Researchers measured In (A6, 298 K) and found that its resistivity is 9 μΩ cm.

When In (tetragonal, along c, 298 K) is measured, the resistivity is 8 μΩ cm.

When Na (150 K) is measured, the resistivity is 2.17 μΩ cm.

Researchers measured W (bcc, 273 K) and found that its resistivity is 4.9 μΩ cm.

Researchers measured Co0.5Fe0.5 (polycrystal) and found that its resistivity is 10 μΩ cm.

Researchers measured Fe0.936Si0.064 (3.3% Si by weight) and found that its resistivity is 50 μΩ cm.

When Pu (ε, 773 to 823 K) is measured, the resistivity is 114 μΩ cm.

Researchers measured Mg67Zn33 (amorphous, melt-spun metallic glass, 293 K) and found that its resistivity is 50.3 μΩ cm.

When Al65Cu21Ru14 (icosahedral quasicrystal, 300 K) is measured, the resistivity is 4850 μΩ cm.

Researchers measured Ni4Mo (polycrystal, short-range ordered, before long-range ordering, 973 K) and found that its resistivity is 149 μΩ cm.

Researchers measured La1.88Sr0.12CuO4 (ab-plane, normal state, in the basal plane, 300 K) and found that its resistivity is 900 μΩ cm.

Researchers measured Ti (conductivity, ideal phonon-limited part, 300 K) and found that its resistivity is 43.5 μΩ cm.

Researchers measured Fe0.651Ni0.349 (36Ni-Fe wt%) and found that its resistivity is 75 μΩ cm.

When Nb (bcc) is measured, the resistivity is 14.5 μΩ cm.

When Fe84P15Co1 (film, electrodeposited film) is measured, the resistivity is 70 μΩ cm.

Researchers measured W (800 K) and found that its resistivity is 18.6 μΩ cm.

When HfN (fcc) is measured, the resistivity is 33 μΩ cm.

Researchers measured Cu0.935Ni0.065 (composition converted from weight percent) and found that its resistivity is 9.93 μΩ cm.

When ZrB2 (hexagonal) is measured, the resistivity is 10 μΩ cm.

When Ni (973.2 K) is measured, the resistivity is 40.7 μΩ cm.

Researchers measured Pt0.779Rh0.221 (polycrystal, 13 wt% Rh, annealed wire, 293 K) and found that its resistivity is 20.3 μΩ cm.

When VC0.49 (hexagonal, 293 K) is measured, the resistivity is 139 μΩ cm.

When Al (printed as conductivity, 293 K) is measured, the resistivity is 2.86 μΩ cm.

Researchers measured Os (P63/mmc, hcp, 273 K) and found that its resistivity is 9.5 μΩ cm.

Researchers measured Sc (P63/mmc, polycrystal, hcp, recommended average, 100 K) and found that its resistivity is 12 μΩ cm.

When K (residual resistivity subtracted, 150 K) is measured, the resistivity is 3.005 μΩ cm.

When Fe0.532Ni0.468 is measured, the resistivity is 48 μΩ cm.

When Fe80B20 (amorphous) is measured, the resistivity is 145 μΩ cm.

Researchers measured MgCu2 (printed as conductivity, 298 K) and found that its resistivity is 5.24 μΩ cm.

When La1.92Ba0.08CuO4 (in the basal plane, 250 K) is measured, the resistivity is 7000 μΩ cm.

Researchers measured CoB (298 K) and found that its resistivity is 76 μΩ cm.

When Ho (293 K) is measured, the resistivity is 77.7 μΩ cm.